- AlN (6-coordinate, high-pressure phase): pressure derivative of the bulk modulus (experimental) 4.7
- Al62Cu25.5Fe12.5 (icosahedral quasicrystal, Murnaghan EOS fit): pressure derivative of the bulk modulus (experimental) 2.7
- Pb (Fm-3m, fcc, isothermal, 293 K): pressure derivative of the bulk modulus (experimental) 5.7
- SiO2 (P42/mnm, stishovite): pressure derivative of the bulk modulus (experimental) 6